Experimental results

compound	elastic constant C12 (experimental) [GPa]
EuS (Fm-3m, cubic, 77 K)	11
CsCl (Pm-3m, CsCl type, 286 K)	8.93